Laboratory data

[experimental] NaBr: zone-centre TO phonon = 134 cm⁻¹
[experimental] Si (diamond, zone-centre optical phonon, LO-TO degenerate, zero pressure, 298 K): zone-centre TO phonon = 519.5 cm⁻¹
[experimental] In0.53Ga0.47As (film, zincblende, InAs-like mode, approximate, shoulder, film on InP): zone-centre TO phonon = 226 cm⁻¹
[experimental] SiC (film, 3C, approximate, films on Si(100), 298 K): zone-centre TO phonon = 796 cm⁻¹
[experimental] Al0.18Ga0.82As (GaAs-like mode): zone-centre TO phonon = 266.9 cm⁻¹
[experimental] CdS (P63mc, wurtzite): zone-centre TO phonon = 242 cm⁻¹
[experimental] BaF2 (Fm-3m, fluorite, 80 K): zone-centre TO phonon = 189 cm⁻¹
[experimental] NaCl (reststrahlen frequency, 300 K): zone-centre TO phonon = 164 cm⁻¹
[experimental] GaN (P63mc, wurtzite, E1, in the basal plane, 298 K): zone-centre TO phonon = 560 cm⁻¹
[experimental] MnO (Fm-3m, rocksalt, 298 K): zone-centre TO phonon = 268 cm⁻¹
[experimental] Ge (Fd-3m, diamond): zone-centre TO phonon = 300 cm⁻¹
[experimental] Si (cubic, degenerate TO and LO, 298 K): zone-centre TO phonon = 520.8 cm⁻¹
[experimental] KCl0.47Br0.53: zone-centre TO phonon = 137 cm⁻¹
[experimental] GaAs (77 K): zone-centre TO phonon = 269 cm⁻¹
[experimental] LiI: zone-centre TO phonon = 144 cm⁻¹
[experimental] LiCl (low temperature): zone-centre TO phonon = 221 cm⁻¹
[experimental] InSb (ZnS structure, 4 K): zone-centre TO phonon = 185 cm⁻¹
[experimental] BaF2 (Fm-3m, fluorite, F1u mode): zone-centre TO phonon = 184 cm⁻¹
[experimental] In0.53Ga0.47As (film, zincblende, GaAs-like mode, approximate, film on InP): zone-centre TO phonon = 252 cm⁻¹
[experimental] CdO (cubic): zone-centre TO phonon = 270 cm⁻¹
[experimental] KCl (film, frequency of maximum absorption): zone-centre TO phonon = 141.5 cm⁻¹
[experimental] SiC (F-43m, film, 3C, epitaxial film on Si, under about 0.3 GPa residual tensile stress): zone-centre TO phonon = 787.87 cm⁻¹